composition & method & electronic permittivity \\
\hline
TiO2 (along a) & experiment & 5.9 \\
BaTe (Fm-3m, rock-salt) & experiment & 5.3 \\
InSb (300 K) & experiment & 15.68 \\
AlSb (F-43m, zincblende, from refractive index) & experiment & 10.24 \\
ZnSe (F-43m, zincblende, 300 K) & experiment & 6.2 \\
Na0.52Ca0.48Al1.48Si2.52O8 (plagioclase, optical frequencies, natural mineral) & experiment & 2.43 \\
CoSb3 (skutterudite, approximate) & experiment & 25 \\
CaCO3 (aragonite, at optical frequencies, along b) & experiment & 2.82 \\
Si3N4 (amorphous) & experiment & 3.8 \\
CdO (Fm-3m, rock salt) & experiment & 6.2 \\
ZnS (F-43m, zincblende) & experiment & 5.14 \\
BaSe (Fm-3m, rock-salt) & experiment & 4.97 \\
CeO2 (Fm-3m, fluorite) & experiment & 5.31 \\
ZnS (F-43m, sphalerite) & experiment & 5.2 \\
RbI (from n squared) & experiment & 2.6 \\
CsCl (Pm-3m, CsCl structure, 290 K) & experiment & 2.63 \\